Values from experiment

Task: give the experimental result for Cu5Se4 (at 580 nm, athabascaite, R2, maximum for polarised light).
Answer: reflectance 25.1 %

Q: What reflectance has been measured for GaP (at 26600 nm, reststrahlen peak maximum, 298 K)?
A: 94 %.

Task: give the experimental result for FeO(OH) (goethite, white light, natural mineral, mean value).
Answer: reflectance 17.3 %

Task: give the experimental result for Pt (at 398.2 nm).
Answer: reflectance 57.5 %